Values from experiment

## PbWO4 (I41/a, at 589 nm, stolzite, in the basal plane)
Measured results
refractive index: 2.3

## VSi2 (P6222, at 253 nm, C40, in the basal plane)
Measured results
refractive index: 2.5

## As2Se3 (amorphous, at 3000 nm)
Measured results
refractive index: 2.6

## CsGd(SO4)2(H2O)4 (P21/c, at 665 nm, least principal value)
Measured results
refractive index: 1.5

## GaAs (at 1000 nm, wavelength approximate)
Measured results
refractive index: 3.4

## CsTiOAsO4 (at 633 nm, least principal value)
Measured results
refractive index: 1.9

## MgSO4(H2O)7 (at 361 nm, greatest principal value, 293 K)
Measured results
refractive index: 1.5

## Ca4B10O19(H2O)7 (at 589 nm, priceite, single listed index)
Measured results
refractive index: 1.6

## CaWO4 (at 589 nm, scheelite, along c)
Measured results
refractive index: 1.9

## NaCa6Al9Si13O46(H2O)20 (at 589 nm, roggianite, in the basal plane)
Measured results
refractive index: 1.5

## BP (at 589.3 nm)
Measured results
refractive index: 2.8

## FeO(OH) (at 589 nm, goethite, least principal value)
Measured results
refractive index: 2.3

## RbTiOAsO4 (at 587.56 nm, middle principal value, 293 K)
Measured results
refractive index: 1.8

## Ca0.02Mg0.22Zn0.76CO3 (at 589 nm, smithsonite, along c)
Measured results
refractive index: 1.6

## KF (at 1000 nm, cubic)
Measured results
refractive index: 1.4

## MgHPO4(H2O)3 (at 589 nm, orthorhombic, greatest principal value)
Measured results
refractive index: 1.5